Reported measurements

As measured, MgAl2O4 (Fd-3m, spinel, at 1 MHz, 298 K) is found to have a static permittivity of 8.4. CaAl2Si2O8 (anorthite) was studied experimentally, and its static permittivity equals 6.88. As measured, Sm0.3Y0.7TiNbO6 (ceramic, microwave frequency) is found to have a static permittivity of 20. PbTiO3 (at liquid-air temperature) was studied experimentally, and its static permittivity equals 60. As measured, NaNbO3 (orthorhombic, along c, 298 K) is found to have a static permittivity of 670. As measured, Ba(Ti0.96Sn0.04)O3 (at 1 kHz) is found to have a static permittivity of 3826. CaAl2Si2O8 (anorthite) was studied experimentally, and its static permittivity equals 6.2. As measured, BaTiO3 (ceramic, poled, along poling axis, clamped) is found to have a static permittivity of 1260. GaAs (at 10 GHz, substrate) was studied experimentally, and its static permittivity equals 12.9. CdS (unclamped, at 10 kHz, in the basal plane, 298 K) was studied experimentally, and its static permittivity equals 9.35. As measured, BaTiO3 (ceramic, perovskite, poled ceramic, sample II, perpendicular to poling axis, constant stress, in the basal plane, 298 K) is found to have a static permittivity of 1450. PbTi0.4116Zr0.5684Cd0.01W0.01O3 (ceramic, poled, constant stress, along poling axis, along c) was studied experimentally, and its static permittivity equals 620. NaCl (cubic, at 200 kHz) was studied experimentally, and its static permittivity equals 5.6. As measured, Pr0.2Gd0.8TiNbO6 (ceramic, microwave frequency) is found to have a static permittivity of 41.9. As measured, Pb1.05Ti0.05Nb1.95O6 (ceramic, orthorhombic, 91.2% dense, 298 K) is found to have a static permittivity of 165. As measured, BaTiO3 (perovskite, tetragonal 4mm, along a) is found to have a static permittivity of 3770. As measured, GaAs (microwave, about 10 GHz) is found to have a static permittivity of 13.1. Ba3Zn0.3Co0.7Nb2O9 (ceramic, perovskite, microwave frequency) was studied experimentally, and its static permittivity equals 34.5. Ag3AsS3 (proustite, constant stress (unclamped), in the basal plane) was studied experimentally, and its static permittivity equals 16.5. BeO (ceramic, sintered substrate) was studied experimentally, and its static permittivity equals 7. As measured, SiC (infrared Lorentz oscillator parameter) is found to have a static permittivity of 9.72. ZnCO3 (smithsonite, along c, 298 K) was studied experimentally, and its static permittivity equals 9.4. As measured, Ba4Nd8.8667Bi0.4667Ti18O54 (ceramic, at microwave frequency) is found to have a static permittivity of 82.3. Li2B4O7 (clamped (constant strain), along a) was studied experimentally, and its static permittivity equals 8.97. As measured, BaSm1.8La0.2Ti5O14 (ceramic, microwave frequency) is found to have a static permittivity of 91. As measured, KCl is found to have a static permittivity of 5. As measured, Ba3Zn0.3Co0.7NbTaO9 (ceramic, perovskite, at microwave frequency, over 95.5% dense) is found to have a static permittivity of 33.71. ZnO (along c, 303 K) was studied experimentally, and its static permittivity equals 10.9. SiO2 (quartz, at 30 MHz, in the basal plane) was studied experimentally, and its static permittivity equals 4.27. As measured, SrTiO3 (maximum value, at lowest temperature, 1.4 K) is found to have a static permittivity of 18000. Pb5Ge3O11 was studied experimentally, and its static permittivity equals 41. PbSc0.5Ta0.5O3 (film, sol-gel film on Pt/Si, 630 C, induced pyroelectric mode) was studied experimentally, and its static permittivity equals 700.